## CuCl (from exciton reduced and total masses)
Lab-measured results
electron mass: 0.5 m_e